| formula | bond length [Å], measured |
|---|---|
| CaAl2Si2O7(OH)2(H2O) (lawsonite, mean over the six bonds of the octahedral site, for Al-O) | 1.913 |
| SiO2 (high cristobalite (cubic, called α in source), high-temperature form, for Si-O) | 1.61 |
| MgO (Fm-3m, rock-salt, for Mg-O) | 2.104 |
| CaMnO3 (Pnma, powder, orthorhombic perovskite, longer Mn-O(2) bond, for Mn-O, 298 K) | 1.907 |